Measured properties

Task: give the experimental result for CsLa(SO4)2(H2O)4 (P21/c, at 435 nm, middle principal value).
Answer: refractive index 1.548

Q: What refractive index has been measured for Fe2O3 (R-3c, at 589 nm, hematite)?
A: 3.22.